{"formula": "LiBH4 (orthorhombic, 298 K)", "source": "experimental", "unit cell": "b = 4.434 Å"}
{"formula": "Na2UF6 (β2)", "source": "experimental", "unit cell": "a = 5.95 Å, c = 3.73 Å"}